H2 (solid, ortho-hydrogen, from specific heat at T near half the Debye temperature, calorimetric) by measurement -> Debye temperature 105 K
MgO (at T about half the Debye temperature, calorimetric) by measurement -> Debye temperature 800 K
TlInTe2 (I4/mcm, TlSe type) by measurement -> Debye temperature 148 K
RbCl (Fm-3m, NaCl structure, elastic, 298 K) by measurement -> Debye temperature 169 K
Sr (Fm-3m, fcc, low-temperature value) by measurement -> Debye temperature 147 K
Ta (low temperature limit) by measurement -> Debye temperature 240 K
Li (Im-3m, bcc, calorimetric) by measurement -> Debye temperature 335 K
Ba8Pd3.8Ge42.2 (calorimetric) by measurement -> Debye temperature 226 K
K (Im-3m, bcc, 0 K) by measurement -> Debye temperature 89.4 K
NaCl (mean value fitted over temperature range, calorimetric, 25 to 664 K) by measurement -> Debye temperature 281 K
Pd (elastic) by measurement -> Debye temperature 264 K
I (calorimetric) by measurement -> Debye temperature 106 K
Zn (fitted to heat capacity near half the Dulong-Petit value, calorimetric) by measurement -> Debye temperature 234 K
LaCl3 (calorimetric) by measurement -> Debye temperature 145 K
Cr0.95V0.05 (Im-3m, bcc, low-temperature limit, calorimetric, 0 K) by measurement -> Debye temperature 600 K
Ti (from low-temperature specific heat, critically selected value, calorimetric) by measurement -> Debye temperature 425 K